Measured properties

Y3Ga3Cr0.2In1.8O12 (Ia-3d, garnet) | experimental | unit cell a = 12.513 Å
TiCu (P4/nmm, γ, B11) | experimental | unit cell a = 3.107 Å, c = 5.919 Å
FeGe (monoclinic, slightly Ge-deficient) | experimental | unit cell b = 3.93 Å
Fe3S4 (R-3m, hexagonal axes, composition uncertain) | experimental | unit cell a = 3.47 Å, c = 34.5 Å